According to lab measurements, LiF (from measurements near half the Debye temperature) has a Debye temperature of 670 K.
In the laboratory, Nd2S3 (α, Debye fit to data above 150 K, calorimetric) shows a Debye temperature of 387 K.
In the laboratory, NaCl (derived from measured elastic moduli at T, elastic, 300 K) shows a Debye temperature of 304 K.
In the laboratory, B2O3 (amorphous, glass, elastic) shows a Debye temperature of 279.1 K.
In the laboratory, Fe (high-temperature value, from lattice heat capacity) shows a Debye temperature of 418 K.
In the laboratory, Au (limit at 0 K, calorimetric) shows a Debye temperature of 161.8 K.
According to lab measurements, Ca0.5Sr0.5F2 (diffraction) has a Debye temperature of 346 K.
In the laboratory, Pr0.5Pt4Ge12 (polycrystal, nominal composition, impurity phases present, calorimetric) shows a Debye temperature of 198 K.
According to lab measurements, Cu (from heat capacity at moderate temperatures, calorimetric) has a Debye temperature of 313 K.
According to lab measurements, Ho (calorimetric) has a Debye temperature of 190 K.
According to lab measurements, Ti (0 K) has a Debye temperature of 426 K.
In the laboratory, ZnGeP2 shows a Debye temperature of 428 K.
In the laboratory, Ba8Zn8Ge38 (slow cooled, diffraction) shows a Debye temperature of 279 K.
In the laboratory, Mg (moderate-temperature value) shows a Debye temperature of 318 K.
In the laboratory, Fe (Im-3m, bcc, approximate, calorimetric) shows a Debye temperature of 420 K.
According to lab measurements, Sb (fit where Cv is about half the Dulong-Petit value, calorimetric) has a Debye temperature of 200 K.
According to lab measurements, InSb (F-43m, sphalerite) has a Debye temperature of 228 K.
According to lab measurements, NO (solid, from low-temperature heat capacity, calorimetric) has a Debye temperature of 119 K.
In the laboratory, Au shows a Debye temperature of 166 K.
In the laboratory, Cu2Te (hexagonal) shows a Debye temperature of 220 K.
According to lab measurements, Kr (Fm-3m, fcc, low-temperature value) has a Debye temperature of 73 K.
In the laboratory, Cu (from T-cubed law below 20 K, calorimetric) shows a Debye temperature of 343 K.
In the laboratory, Ta (chosen to fit specific heat at 100-300 K, calorimetric, 100 to 300 K) shows a Debye temperature of 245 K.
In the laboratory, YBa2Cu3O7 shows a Debye temperature of 440 K.